Measurements on MgAlBO4 (sinhalite, brownish-green natural gem, highest values found) yield a density of 3.5 g/cm³. By experiment, one obtains for CdCl2 (hexagonal, 298 K) a density of 4 g/cm³. By experiment, one obtains for Na0.5Ca0.5Al0.5Mg0.5Si2O6 (P2, omphacite) a density of 3.3 g/cm³. By experiment, one obtains for ZnS (blende, granular) a density of 4 g/cm³. By experiment, one obtains for V (printed as specific gravity) a density of 6.1 g/cm³. By experiment, one obtains for Cu5FeS4 (bornite (orthorhombic)) a density of 5.1 g/cm³. By experiment, one obtains for Ca4Al2(SO3)(OH)12(H2O)6 a density of 2.1 g/cm³. By experiment, one obtains for NiSO4(H2O)6 (retgersite) a density of 2 g/cm³. Measurements on Na3AlH6 yield a density of 1.5 g/cm³. Measurements on H2 (hexagonal, solid hydrogen, below 14.0 K) yield a density of 0.088 g/cm³. Measurements on Ca4FeAl4(PO4)6(OH)4(H2O)12 (kingsmountite) yield a density of 2.5 g/cm³. Measurements on CdSnO3 (perovskite type) yield a density of 7.6 g/cm³. Measurements on KYF4 yield a density of 3.6 g/cm³. Measurements on Y(OH)3 (P63/m, hexagonal) yield a density of 3.8 g/cm³. Measurements on Al2SiO4F2 (topaz, white and blue natural topaz) yield a density of 3.6 g/cm³. By experiment, one obtains for Ge2As2Se6 (amorphous) a density of 4.4 g/cm³. Measurements on TiO2 (Pbca, brookite, natural mineral, specific gravity) yield a density of 4.1 g/cm³. By experiment, one obtains for Zn2Ti18S32 (cubic face-centered) a density of 3.5 g/cm³. Measurements on NdAlO3 (perovskite, from unit-cell volume) yield a density of 6.9 g/cm³. Measurements on ZrBe13 (face-centered cubic) yield a density of 2.7 g/cm³. By experiment, one obtains for NaNO3 (printed as relative density) a density of 2.3 g/cm³. Measurements on Th7Rh3 (P63mc, D10_2) yield a density of 12 g/cm³. By experiment, one obtains for BaCO3 (Pnma, witherite) a density of 4.3 g/cm³. Measurements on LiH (natural Li, 293 K) yield a density of 0.78 g/cm³.